Values from experiment

CeAl was studied experimentally, and its Néel temperature equals 9 K.
As measured, Fe1.56Rh0.44O3 is found to have a Néel temperature of 805 K.
As measured, Na2IrCl6(H2O)6 (approximate) is found to have a Néel temperature of 4.1 K.
As measured, MnSe2 (Pa-3, pyrite) is found to have a Néel temperature of 47 K.
As measured, Nd1.5Ba1.5Cu3O6.39 (Cu2 sublattice ordering) is found to have a Néel temperature of 390 K.
As measured, Tb (upper limit of antiferromagnetic range, printed as Curie point) is found to have a Néel temperature of 234 K.
As measured, BaFe2O4 (orthorhombic) is found to have a Néel temperature of 880 K.
Mn0.94Fe0.06Si (P213, B20, helimagnetic ordering) was studied experimentally, and its Néel temperature equals 16.5 K.